Band-gap energy
- CaTiO3: 3.5 eV
- TiB: 0 eV